Values from experiment

composition	unit cell (measured)
Mg3Au (P63/mmc, DO18)	a = 4.64 Å, c = 8.46 Å